Measured properties

Researchers measured Pd and found that its melting point is 1556 °C.
When NbC (cubic) is measured, the melting point is 3480 °C.
When RbFeCl3 (P63/mmc, CsNiCl3 type, approximate, within 10 C) is measured, the melting point is 525 °C.
Researchers measured CuP2 and found that its melting point is 900 °C.
Researchers measured Al2Se3 and found that its melting point is 947 °C.
When Ca20LaF43 is measured, the melting point is 1450 °C.
Researchers measured P (white) and found that its melting point is 44.1 °C.
When Na4V2O7 is measured, the melting point is 620 °C.
When Ag3AsS3 (proustite) is measured, the melting point is 495 °C.
When Na2CO3(H2O)10 is measured, the melting point is 32 °C.
When Cu2HgGeS4 (congruent) is measured, the melting point is 907 °C.
When Lu is measured, the melting point is 1662 °C.
Researchers measured HfC (fcc) and found that its melting point is 3830 °C.
When Pr (β) is measured, the melting point is 930 °C.
When Al2O3 (ceramic, 99.94% alumina) is measured, the melting point is 2040 °C.
Researchers measured SrS4(H2O)6 and found that its melting point is 25 °C.
When TaC is measured, the melting point is 3780 °C.
When W5Si3 (incongruent) is measured, the melting point is 2370 °C.
When ZrB2 is measured, the melting point is 3250 °C.
Researchers measured Ni3Sn4 and found that its melting point is 798 °C.
When Po (β, rhombohedral) is measured, the melting point is 254 °C.
When PbS (Fm-3m, galena) is measured, the melting point is 1115 °C.
Researchers measured S and found that its melting point is 119.3 °C.
Researchers measured Pb (freezing point) and found that its melting point is 327.3 °C.